Measurements on SiC (reinforcement particles, literature value) yield a Young's modulus of 410 GPa.
Measurements on Hf0.44Zr0.44Ti0.12CoSb0.8Sn0.2 (polycrystal, half-Heusler) yield a Young's modulus of 221 GPa.
Measurements on B4C (ceramic, hot pressed, minor secondary phases) yield a Young's modulus of 459 GPa.
By experiment, one obtains for Ag (film, RF magnetron sputtered) a Young's modulus of 70 GPa.
Measurements on Cu (hard drawn, approximate value, 298 K) yield a Young's modulus of 123 GPa.
Measurements on Al (typical value) yield a Young's modulus of 70 GPa.
Measurements on Ge (Fd-3m, diamond, along [111]) yield a Young's modulus of 155 GPa.
By experiment, one obtains for Mo (Im-3m, bcc) a Young's modulus of 338 GPa.